Laboratory data

Measurements on BaTiO3 (Verneuil grown, polydomain, reduced, Hall, 298 K) yield an electron mobility of 0.6 cm²/(V s).

By experiment, one obtains for CoSb2.75Ge0.125Te0.125 (Im-3, polycrystal, 3e+19 carriers per cm³, skutterudite, n-type, Hall, 298 K) an electron mobility of 16 cm²/(V s).

By experiment, one obtains for CdS (2.9e+18 carriers per cm³, n-type, compensated, Hall, 300 K) an electron mobility of 165 cm²/(V s).

By experiment, one obtains for GaSb (film, 1.2e+16 carriers per cm³, n-type, MBE-grown on GaSb, 300 K) an electron mobility of 7620 cm²/(V s).

By experiment, one obtains for SbSI (approximate value) an electron mobility of 50 cm²/(V s).

By experiment, one obtains for In2O3 (film, 4e+19 carriers per cm³, oxygen-deficient InxOy, sprayed, degenerate n-type) an electron mobility of 30 cm²/(V s).

Measurements on HgTe (F-43m, sphalerite, 77 K) yield an electron mobility of 100000 cm²/(V s).

By experiment, one obtains for Ce0.100Co4Sb12 (2.8e+20 carriers per cm³, filled skutterudite, n-type, Hall, 298 K) an electron mobility of 25 cm²/(V s).

Measurements on CdTe (film, epitaxial layer, highest reported, low temperature) yield an electron mobility of 6600 cm²/(V s).

Measurements on Ge (9.5e+17 carriers per cm³, n-type, Sb-doped, Hall, 4.2 K) yield an electron mobility of 990 cm²/(V s).

Measurements on InAs (zincblende, drift, 300 K) yield an electron mobility of 33000 cm²/(V s).

Measurements on Cd2SnO4 (film, DC magnetron sputtered, carrier density above 1e20 per cm3) yield an electron mobility of 35 cm²/(V s).